Experimental results

composition	formation enthalpy (lab-measured) [kcal/mol]
CsF (298 K)	-130.3
BeAl6O10 (298 K)	-1344.9
AgO (298 K)	-2.73
VC (cubic face-centered)	-24.1
SeCl4 (298 K)	-45.1
K2S (298 K)	-91
AuCl3 (298 K)	-28.1
SbBr3	-61
BiBr3	-71
Fe3O4 (magnetite, spinel, 298 K)	-265
Mo2N (298 K)	-19.5
HgSe (298 K)	-10.4
UGe3 (298 K)	-25.5
Au2P3 (298 K)	-23.3
Ba(OH)2(H2O)3 (298 K)	-442
GeF2 (298 K)	-157.35
SO3 (β, 298 K)	-105.92
AlCl3 (298 K)	-166.2
SeCl4	-46.2
BiCl3 (298 K)	-91
RbF (298 K)	-133.23
SrH2 (298 K)	-42.3
Na2Se (Fm-3m, CaF2 type, 298 K)	-82
CaBr2	-155